Reported measurements

Task: give the experimental result for AlN (ceramic, at 1 MHz, 99.8% purity).
Answer: static permittivity 8.8

Q: What static permittivity has been measured for CsBr (Pm-3m, CsCl type)?
A: 6.5.

Task: give the experimental result for S (at 3 GHz, sublimed sulfur).
Answer: static permittivity 3.62

Q: What static permittivity has been measured for ZrO2?
A: 23.

Task: give the experimental result for LiGaO2 (constant stress, along a, 298 K).
Answer: static permittivity 7

Q: What static permittivity has been measured for Be3Al2Si6O18 (beryl, static, along c)?
A: 6.05.

Task: give the experimental result for BaTiO3 (ceramic, poled, perpendicular to poling axis, constant stress (free)).
Answer: static permittivity 1620

Task: give the experimental result for PbNb2O6 (for longitudinal-wave transducer element).
Answer: static permittivity 240

Q: What static permittivity has been measured for GaAs (zincblende, clamped)?
A: 12.3.

Q: What static permittivity has been measured for NiFe2O4 (Fd-3m, inverse spinel, 298 K)?
A: 19.

Task: give the experimental result for Na2SO4 (298 K).
Answer: static permittivity 7.9

Task: give the experimental result for CdSe (along c).
Answer: static permittivity 10.2

Task: give the experimental result for Li2SO4(H2O) (approximate value, along b).
Answer: static permittivity 10

Q: What static permittivity has been measured for Ca0.85Nd0.1(Mg0.3333Nb0.6667)0.5Ti0.5O3 (ceramic, orthorhombic perovskite, microwave frequency)?
A: 54.

Q: What static permittivity has been measured for ZnS (F-43m, sphalerite, at 10 kHz, 298 K)?
A: 8.37.

Task: give the experimental result for BaTiO3 (tetragonal, clamped, along c, 293 K).
Answer: static permittivity 60